The conduction band of barium sulfide (BaS) lies 3.8 eV above its valence band.

K2Au2SnS4's band gap is 2.78 eV.